- BeMg3Al8O16 (at 589 nm, taaffeite): birefringence (lab-measured) 0.004
- MgSiO3 (Pbca, at 589 nm, enstatite (orthopyroxene)): birefringence (lab-measured) 0.008
- MnWO4 (at 589 nm, huebnerite): birefringence (lab-measured) 0.13
- CaAl2Si2O8 (at 589 nm, anorthite): birefringence (lab-measured) 0.013
- CaAl2Si3O10(H2O)3 (scolecite, mean value): birefringence (lab-measured) 0.007
- TiO2 (Pbca, at 589 nm, brookite): birefringence (lab-measured) 0.14
- SrSO4 (celestine, natural gem mineral): birefringence (lab-measured) 0.01
- Ca5(PO4)3F (P63/m, at 589 nm, apatite): birefringence (lab-measured) 0.003
- MgSiO3 (Pbcn, at 589 nm, protoenstatite): birefringence (lab-measured) 0.01
- KH2PO4: birefringence (lab-measured) 0.04
- Te: birefringence (lab-measured) 1.45
- CaSiO3 (at 589 nm, wollastonite, triclinic, natural mineral): birefringence (lab-measured) 0.014
- KAlSi3O8 (at 589 nm, microcline): birefringence (lab-measured) 0.007
- NaPO3(H2O)2 (at 589 nm): birefringence (lab-measured) 0.009
- CaCO3 (at 589 nm, calcite): birefringence (lab-measured) 0.172
- KAlSi3O8 (P-1, at 589 nm, microcline, amazonite variety): birefringence (lab-measured) 0.008
- CaSO4 (at 589 nm, anhydrite): birefringence (lab-measured) 0.043
- SrSO4 (Pnma, at 589 nm, celestine): birefringence (lab-measured) 0.007
- YFeO3 (n_a - n_b, light along c, wavelengths 1100-1800 nm; later compensator data somewhat smaller): birefringence (lab-measured) 0.034
- Al2O3 (at 600 nm, sapphire): birefringence (lab-measured) 0.0081
- CaMgSi2O6 (diopside, natural gem material): birefringence (lab-measured) 0.029
- RbTiOAsO4 (at 1064 nm, nz - nx, 298 K): birefringence (lab-measured) 0.0782
- Na2Al2Si3O10(H2O)2 (at 589 nm, natrolite, approximate): birefringence (lab-measured) 0.012
- Na3AlF6 (at 589 nm, cryolite): birefringence (lab-measured) 0.001